Values from experiment

| compound | ordered moment [μB], experimental |
|---|---|
| YBa2Cu3O6.35 (YBa2Cu3O7 type with oxygen superstructure, Cu2 site, extrapolated to 0 K, for Cu) | 0.4 |
| Fe0.399Ni0.601 (fcc, for Fe) | 2.72 |
| YbAs (for Yb) | 0.82 |
| Pr2Co7B3 (P6/mmm, 2e site, for Pr, 2 K) | 2 |